Values from experiment

As measured, Ca0.99Mg0.99Fe0.02Si2O6 (diopside, for Sr, along c, 1373 to 1573 K) is found to have an activation energy of diffusion of 406 kJ/mol.
Fe (Im-3m, bcc, for C) was studied experimentally, and its activation energy of diffusion equals 80 kJ/mol.